{"formula": "SiC (ceramic, sintered, density 2.98 g/cm3, 293 K)", "source": "measured", "heat capacity [J/(mol K)]": 28.46}
{"formula": "Sn (293 K)", "source": "measured", "heat capacity [J/(mol K)]": 25}